Laboratory data

- Mg2SiO4 (Pnma, olivine, for O): diffusion prefactor D0 (lab-measured) 2.3e-06 cm²/s
- Si (singly negative vacancy term, at n = ni, for As): diffusion prefactor D0 (lab-measured) 12 cm²/s
- Pr (P63/mmc, polycrystal, dhcp, for Au, 883 to 1023 K): diffusion prefactor D0 (lab-measured) 0.043 cm²/s
- Fe (α, dilute solution, for N): diffusion prefactor D0 (lab-measured) 0.003 cm²/s